Laboratory data

## HfC (approximate value)
Experimental results
work function: 3.3 eV

## Ir (Fm-3m, (111) face, fcc)
Experimental results
work function: 5.76 eV

## As (R-3m, α (grey))
Experimental results
work function: 4.79 eV

## Al (clean surface in vacuum, average value)
Experimental results
work function: 4.3 eV

## Ge (Fd-3m, diamond, 300 K)
Experimental results
work function: 4.8 eV

## Pb
Experimental results
work function: 3.95 eV

## TiO2 ((100) face, polished and annealed, (1x7) reconstruction, reduced)
Experimental results
work function: 5.5 eV

## Mo ((110) face, bcc)
Experimental results
work function: 4.95 eV

## Sc (hcp)
Experimental results
work function: 3.5 eV

## Al (film, evaporated on cleaved Si in ultrahigh vacuum)
Experimental results
work function: 4.17 eV

## Be
Experimental results
work function: 5.08 eV

## Cu (Fm-3m, (111) face, fcc)
Experimental results
work function: 4.89 eV

## Zn (P63/mmc, hcp)
Experimental results
work function: 4.22 eV

## LaB6 ((111) face, effective work function, 1600 K)
Experimental results
work function: 2.98 eV

## WN (film, metal gate)
Experimental results
work function: 4.6 eV

## C (vitreous carbon, clean surface)
Experimental results
work function: 4.42 eV